Values from experiment

[measured] K (Im-3m, bcc): melting point = 62.3 °C
[measured] Na2HPO4(H2O)12: melting point = 36.5 °C
[measured] Ag3Sn (Cu3Ti type (oP8)): melting point = 480 °C
[measured] Ta: melting point = 2988 °C
[measured] GeBi2Te4 (reported as congruent): melting point = 587 °C
[measured] SrCO3 (in CO2 atmosphere): melting point = 1497 °C
[measured] CaBr2(H2O)6 (congruent, hydrate in water system): melting point = 34 °C
[measured] MoB (β): melting point = 2560 °C